Experimental results

Task: give the experimental result for Si3N4 (ceramic, α and β mixture, hot isostatically pressed, Mg, Fe, Al, W impurities).
Answer: Poisson's ratio 0.28

Q: What Poisson's ratio has been measured for CoO (polycrystal, cubic, 293 K)?
A: 0.332.

Task: give the experimental result for NaCl (isotropic aggregate average, 750 K).
Answer: Poisson's ratio 0.27

Q: What Poisson's ratio has been measured for (ZrO2)0.835(Y2O3)0.165 (Fm-3m, fluorite, Hill average from single-crystal constants, 298 K)?
A: 0.303.

Task: give the experimental result for LiKSO4 (from measured elastic constants, load and transverse strain both in basal plane, in the basal plane).
Answer: Poisson's ratio 0.41

Task: give the experimental result for Au5Sn (R3, ζ', bulk specimen).
Answer: Poisson's ratio 0.4

Q: What Poisson's ratio has been measured for W0.95Re0.05 (296 K)?
A: 0.3.

Task: give the experimental result for Mg (300 K).
Answer: Poisson's ratio 0.289

Task: give the experimental result for Ta (annealed).
Answer: Poisson's ratio 0.35

Q: What Poisson's ratio has been measured for Cu0.683Ni0.317 (polycrystal, 298 K)?
A: 0.34.

Task: give the experimental result for TiC (Fm-3m, ceramic, NaCl type, hot pressed, porosity below 2%, 296 K).
Answer: Poisson's ratio 0.188

Q: What Poisson's ratio has been measured for Te (P3121)?
A: 0.24.

Task: give the experimental result for C60 (3D-polymerized fullerite, superhard, quenched after synthesis at 12.5 GPa and 1000 K).
Answer: Poisson's ratio 0.28

Task: give the experimental result for CaO (Fm-3m, lime).
Answer: Poisson's ratio 0.21

Q: What Poisson's ratio has been measured for SiC (ceramic, pressure-assisted densification, density 3238 kg/m3)?
A: 0.16.

Q: What Poisson's ratio has been measured for SiC (298 K)?
A: 0.23.